Values from experiment

FeOOH (α, for Fe, 77 K) | measured | hyperfine field 50 T
Fe3O4 (one of two Fe sites, lower isomer shift, for Fe, 300 K) | measured | hyperfine field 49 T